Laboratory data

(Pb0.94Sr0.06)(Ti0.47Zr0.53)O3 (ceramic, poled ceramic) | experimental | piezoelectric coefficient e31 -5.2 C/m²
LiTaO3 (298 K) | experimental | piezoelectric coefficient e31 -0.24 C/m²
ZnO (hexagonal 6mm) | experimental | piezoelectric coefficient e31 -0.573 C/m²
CdSe (P63mc, wurtzite) | experimental | piezoelectric coefficient e31 -0.16 C/m²
Pb(Mg0.2233Nb0.4467Ti0.33)O3 ([001]-poled, multidomain, macroscopic 4mm, 298 K) | experimental | piezoelectric coefficient e31 -3.9 C/m²
BaTiO3 (tetragonal perovskite) | experimental | piezoelectric coefficient e31 -2.69 C/m²
CdS (hexagonal) | experimental | piezoelectric coefficient e31 -0.24 C/m²
ZnO (hexagonal 6 mm, 298 K) | experimental | piezoelectric coefficient e31 -0.62 C/m²
BaTiO3 (tetragonal) | experimental | piezoelectric coefficient e31 -2.74 C/m²
Pb0.94Sr0.06Ti0.47Zr0.53O3 (ceramic) | experimental | piezoelectric coefficient e31 -5.2 C/m²
Pb(Mg0.2333Nb0.4667Ti0.30)O3 ([001]-poled, multidomain, macroscopic 4mm, 298 K) | experimental | piezoelectric coefficient e31 -2.4 C/m²
BaTiO3 (transversely isotropic constant set, poling along 3) | experimental | piezoelectric coefficient e31 -4.4 C/m²
BaTiO3 (ceramic, perovskite, poled ceramic, sample II, derived from measured d and compliances, 298 K) | experimental | piezoelectric coefficient e31 -4.32 C/m²
AlN (film, effective film coefficient e31,f, on Pt/Si3N4/SiO2/Si) | experimental | piezoelectric coefficient e31 -1.02 C/m²
BaTiO3 (ceramic, poled, transversely isotropic) | experimental | piezoelectric coefficient e31 -4.4 C/m²
(Pb(Zn0.3333Nb0.6667)O3)0.92(PbTiO3)0.08 (poled along pseudocubic [001]) | experimental | piezoelectric coefficient e31 -5.1 C/m²
Ba0.917Ca0.083TiO3 (ceramic, poled, transversely isotropic) | experimental | piezoelectric coefficient e31 -3.1 C/m²
LiNbO3 (R3c) | experimental | piezoelectric coefficient e31 0.23 C/m²
PbTiO3 (ceramic, tetragonal, poled ceramic with small amounts of dopants) | experimental | piezoelectric coefficient e31 0.46 C/m²
Pb0.988(Ti0.48Zr0.52)0.976Nb0.024O3 (ceramic) | experimental | piezoelectric coefficient e31 -5.4 C/m²
Ba0.917Ca0.083TiO3 (ceramic, poled; 95 wt% BaTiO3, 5 wt% CaTiO3, 298 K) | experimental | piezoelectric coefficient e31 -3.1 C/m²
PbMg0.2233Nb0.4467Ti0.33O3 (film, effective thin-film e31,f; sputtered single-crystal film on SrTiO3/Si) | experimental | piezoelectric coefficient e31 -27 C/m²
AlN (film, effective thin-film e31,f, epitaxial on sapphire) | experimental | piezoelectric coefficient e31 -1.37 C/m²
LiTaO3 | experimental | piezoelectric coefficient e31 -0.1 C/m²